Values from experiment

| composition | bulk modulus [GPa], measured |
|---|---|
| Mo (polycrystal, bcc) | 263 |
| CaWO4 (tetragonal, Hill average of measured adiabatic single-crystal elastic constants, 295 K) | 77.28 |
| Pt (face-centered cubic) | 278.3 |
| BeO | 236 |
| PbMoO4 (I41/a) | 71 |
| Mn | 131 |
| NaCl | 25.3 |
| V (298 K) | 161.9 |
| C60 (sc, orientationally ordered, recommended value, extrapolated to zero pressure from the high-pressure sc phase, 298 K) | 9.5 |
| RbF (Fm-3m, rock-salt) | 31.6 |
| Gd2O3 (Ia-3, cubic C-type, pressure derivative fixed at 4) | 188 |
| NaAlSi2O6 (C2/c, jadeite, fitted with K' = 3.4) | 136 |
| S (isothermal) | 8.8 |
| Fe3O4 (Fd-3m, magnetite (spinel), isothermal, K' fixed at 4.0, 298 K) | 183 |
| ErH3 (fcc, high-pressure phase, extrapolated to zero pressure, pressure derivative fixed at 4) | 81 |
| Yb2O3 (Ia-3, polycrystal, Mn2O3 type, adiabatic, 298 K) | 144.37 |
| Fe2O3 (R-3c, hematite (corundum), isothermal, K' fixed at 4, 298 K) | 225 |
| Al2BeO4 (chrysoberyl, isothermal, K' assumed 4) | 242 |
| Ba (Im-3m, bcc, adiabatic) | 9.575 |
| Al (293 K) | 75 |
| Sm (rhombohedral) | 33 |
| AlN (hexagonal) | 220 |
| Ti (zero-temperature value, 0 K) | 110.1 |
| LuFe2O4 (powder, 298 K) | 138 |